Values from experiment

[experimental] FeI2: heat of fusion = 44.77 kJ/mol
[experimental] Sn: heat of fusion = 7.5 kJ/mol
[experimental] LiCl (Fm-3m, B1): heat of fusion = 19.83 kJ/mol
[experimental] Ru: heat of fusion = 38.6 kJ/mol
[experimental] PbF2: heat of fusion = 11.9 kJ/mol
[experimental] AuSn (P63/mmc, nickel arsenide type): heat of fusion = 25 kJ/mol
[experimental] Tl2O3: heat of fusion = 53 kJ/mol
[experimental] LiClO4: heat of fusion = 29.3 kJ/mol